Values from experiment

ZnO ((0001) face, sputtered and annealed, extrapolated to time zero after annealing) | lab-measured | work function 3.7 eV
Nd (dhcp) | lab-measured | work function 3.2 eV
Nb ((111) face) | lab-measured | work function 4.36 eV
W ((111) face) | lab-measured | work function 4.44 eV
Yb2O3 (effective thermionic work function at T, 1850 K) | lab-measured | work function 3.3 eV
Ru (P63/mmc, (10-10) face, hcp) | lab-measured | work function 5.14 eV
Mg | lab-measured | work function 3.6 eV
Pd (carefully out-gassed surface) | lab-measured | work function 4.96 eV
TaC | lab-measured | work function 3.8 eV
SnTe (8e+20 carriers per cm³, p-type, from Al-Al2O3-SnTe junction) | lab-measured | work function 5.1 eV
Cu3Ge (film, epitaxial film on sapphire, average of local values) | lab-measured | work function 4.47 eV
W (from T^2 emission formula) | lab-measured | work function 4.48 eV
PrB6 | lab-measured | work function 3.4 eV
Nb (Im-3m, (111) face, bcc) | lab-measured | work function 4.36 eV
Re (P63/mmc, hcp) | lab-measured | work function 4.96 eV
Pt ((100) face) | lab-measured | work function 5.84 eV